Measured properties

Experiments find that KBr (Fm-3m, NaCl structure, 300 K) has a linear thermal expansion coefficient of 39 10⁻⁶/K.
Experiment gives LaNb0.7Sb0.3O4 (I41/a, scheelite, in dry Ar, 298 to 1273 K) a linear thermal expansion coefficient of 8.1 10⁻⁶/K.